Measured properties

Measurements on GaP (deep donor, O0/O+ transition, P site, for O) yield a defect level above the valence band of 1.452 eV.